Values from experiment

According to lab measurements, BaSnO3 (Pm-3m, powder, cubic perovskite, approximate value, crystallite size about 50 nm, BaCO3 traces, UV-visible absorption/reflectance) has an optical gap of 3.1 eV.
According to lab measurements, Ga0.54Zn0.46N0.54O0.46 has an optical gap of 2.6 eV.
According to lab measurements, Bi2O2(OH)(NO3) (Cmc21, powder, orthorhombic, hydrothermal, precursor pH 1.22, UV-vis diffuse reflectance) has an optical gap of 3.24 eV.
In the laboratory, InN (approximate, from more recent experiments) shows an optical gap of 0.7 eV.
According to lab measurements, Sb2S3 (stibnite, approximate, absorption onset near 750 nm) has an optical gap of 1.7 eV.
According to lab measurements, Si (amorphous, film, hydrogenated a-Si:H, undoped, PECVD at 240 C, annealed, transmission and reflection) has an optical gap of 1.72 eV.
According to lab measurements, TiO2 (amorphous, film, direct Tauc fit, spin-coated, annealed at 450 C, Tauc plot) has an optical gap of 3.73 eV.
According to lab measurements, ZnO (film, Ga-doped, conducting, sputtered at 250 °C) has an optical gap of 3.72 eV.
In the laboratory, CuGaSe2 (300 K) shows an optical gap of 1.68 eV.
According to lab measurements, As2S3 (amorphous, Tauc gap, 298 K) has an optical gap of 2.32 eV.
According to lab measurements, CdTe (film, cubic, CdCl2 treated, electroplated at 75 C, Tauc plot) has an optical gap of 1.49 eV.
According to lab measurements, GeTe (film, approximate, crystalline, degenerate p-type, edge widened by band filling) has an optical gap of 0.8 eV.